Measured properties

compound, source, hole mass [m_e]
"Bi2Se3 (R-3m, density-of-states, from transport)", experimental, 0.25
"InP (average over x, y, z directions, 300 K)", experimental, 0.64
"PbS (low temperature, transverse)", experimental, 0.1
"PbSe (low temperature, transverse)", experimental, 0.034
"Ge (isotropic spherical-band approximation, light holes, 4 K)", experimental, 0.044
"PbS (Fm-3m, rock salt, L valley, transverse, 4.2 K)", experimental, 0.075
"Sb2Te3 (R-3m, lower valence band, cyclotron mass, B parallel to c, in the basal plane)", experimental, 0.14
InP (300 K), experimental, 0.69
"In0.53Ga0.47As (film, lattice-matched to InP, light holes)", experimental, 0.051
"GaAs (along [100], light holes, 298 K)", experimental, 0.09
InAs (averaged hole mass), experimental, 0.4
"PbTe (Fm-3m, NaCl type, longitudinal, 4.2 K)", experimental, 0.24
"InSb (F-43m, zincblende, average over directions, heavy holes)", experimental, 0.4
Ge (heavy holes), experimental, 0.29
"Si (density-of-states, heavy, light and split-off bands combined)", experimental, 0.65
"Ge (approximate scalar mass, heavy holes)", experimental, 0.3
"PbSe (L valleys [111], band curvature mass, longitudinal, 298 K)", experimental, 0.095
"CdS (hexagonal, top valence band, along c)", experimental, 5
"InP (p-type, <100> direction, light holes)", experimental, 0.12
CuGaS2, experimental, 1.87
"Ge (approximate, averaged over anisotropy, heavy holes)", experimental, 0.3
"GaP (F-43m, zincblende, averaged, heavy holes)", experimental, 0.57
"CdTe (magnetic field along <110>, mass in plane normal to field, light holes)", experimental, 0.12
GaAs (light holes), experimental, 0.07
"Ge (Fd-3m, diamond, heavy holes)", experimental, 0.32
"GaP (F-43m, zincblende)", experimental, 0.6
GaAs (light holes), experimental, 0.1
"Ge (density-of-states, heavy and light bands combined)", experimental, 0.377
"GaAs (mean effective mass, 300 K)", experimental, 0.52
"PbTe (p-type, band edge, L-point ellipsoid, transverse, 1.2 to 4.2 K)", experimental, 0.022
"Ga0.27In0.73P0.40As0.60 (F-43m, zincblende, light holes)", experimental, 0.072
"Sb2Te3 (R-3m, upper valence band, cyclotron mass, B parallel to c, in the basal plane)", experimental, 0.049